Measured properties

Cu0.581Ni0.419 (composition converted from percent taken as weight) by measurement -> density 8.87 g/cm³
CsNH2 (tetragonal, 298 K) by measurement -> density 3.7 g/cm³
Ni3(AsO4)2(H2O)8 (annabergite, specific gravity, rounded) by measurement -> density 3 g/cm³
P3N3Cl6 (293 K) by measurement -> density 1.99 g/cm³
Na2Ca(SO4)2 (glauberite) by measurement -> density 2.8 g/cm³
Ca3(PO4)2 (trigonal) by measurement -> density 3.14 g/cm³
NH4IO3 (298 K) by measurement -> density 3.42 g/cm³
Ti2PbC (P63/mmc, theoretical density from lattice parameters) by measurement -> density 8.55 g/cm³